Laboratory data

NaMnF4 (powder, weak ferromagnetism below TN) by measurement -> Néel temperature 13 K
CeAu2Si2 (approximate value) by measurement -> Néel temperature 10 K
SrFeO3 (approximate) by measurement -> Néel temperature 134 K
Sr3Fe2O7 (I4/mmm, approximate; fully oxygenated; incommensurate magnetic phase below) by measurement -> Néel temperature 115 K